Values from experiment

formula, source, melting point [°C]
Ca2Be3O5 (cubic), measured, 1380
TaN, measured, 3087
Mo2C, measured, 2565
MgSO4, measured, 1130
Bi (freezing point), measured, 271.44
Se (grey (metallic)), measured, 217
SnCl4, measured, -34
"AuSn (P63/mmc, NiAs type)", measured, 419